Laboratory data

InSb (at 7500 nm) | measured | extinction coefficient 0.027